Reported measurements

In the laboratory, NH4HSO4 (P21/c, I, monoclinic, S(1)-O(1), for S-O) shows a bond length of 1.43 Å.
According to lab measurements, LaO (for La-O) has a bond length of 2.57 Å.